{"formula": "MnCO3 (rhodochrosite, 298.15 K)", "source": "measured", "standard entropy [J/(mol K)]": 100}